Experimental results

According to lab measurements, As2S3 (P21/c) has an electronic permittivity of 7.5.
According to lab measurements, LiBr has an electronic permittivity of 3.2.
According to lab measurements, GaN (P63mc, wurtzite, in the basal plane, 300 K) has an electronic permittivity of 5.35.
According to lab measurements, RbCl (from n squared) has an electronic permittivity of 2.2.
In the laboratory, NaBr (table mostly at 300 K) shows an electronic permittivity of 2.6.
According to lab measurements, CdGeAs2 (amorphous) has an electronic permittivity of 14.3.
In the laboratory, Dy2S3 (I-43d, γ, Th3P4-defect structure) shows an electronic permittivity of 7.8.
In the laboratory, ZnS (square of refractive index) shows an electronic permittivity of 5.1.
According to lab measurements, BeO (alpha, approximate, 300 K) has an electronic permittivity of 3.
In the laboratory, Si (diamond) shows an electronic permittivity of 12.
In the laboratory, CdTe (300 K) shows an electronic permittivity of 6.7.
According to lab measurements, AgCl (at 5 K or lower, 5 K) has an electronic permittivity of 3.97.
According to lab measurements, MnSe (α, between 0.1 and 1.0 eV) has an electronic permittivity of 8.
According to lab measurements, CoSb3 (Im-3, skutterudite, approximate value) has an electronic permittivity of 25.
According to lab measurements, EuSe (Fm-3m, cubic) has an electronic permittivity of 5.35.
According to lab measurements, VO2 (monoclinic, semiconducting phase, below the metal-semiconductor transition, along a) has an electronic permittivity of 9.7.
According to lab measurements, Ba0.5Sr0.5TiO3 (film, square of refractive index, film deposited at 25% OMR, 298 K) has an electronic permittivity of 5.43.
According to lab measurements, RbI (Fm-3m, NaCl type) has an electronic permittivity of 2.59.
According to lab measurements, AlSb (300 K) has an electronic permittivity of 10.24.
In the laboratory, KBr (from squared refractive index) shows an electronic permittivity of 2.46.
In the laboratory, NaCl (Fm-3m, halite, above 10^12 Hz) shows an electronic permittivity of 2.39.
In the laboratory, AgCl shows an electronic permittivity of 4.01.
According to lab measurements, CdS (along c, 300 K) has an electronic permittivity of 5.29.
In the laboratory, BaF2 shows an electronic permittivity of 2.15.
According to lab measurements, C (Fd-3m, diamond, from n squared) has an electronic permittivity of 5.7.
In the laboratory, GaAs (below interband, above phonon frequencies) shows an electronic permittivity of 10.9.
In the laboratory, ZnO (hexagonal, in the basal plane) shows an electronic permittivity of 3.95.
In the laboratory, TiO2 (P42/mnm, rutile, along c) shows an electronic permittivity of 8.43.
In the laboratory, GaAs (optical dielectric constant) shows an electronic permittivity of 10.9.
In the laboratory, GaP0.99As0.01 (n below 1e16 cm-3, 300 K) shows an electronic permittivity of 8.45.
In the laboratory, LiBr (squared refractive index extrapolated from visible to infinite wavelength) shows an electronic permittivity of 3.04.
According to lab measurements, CdSe (along c) has an electronic permittivity of 6.07.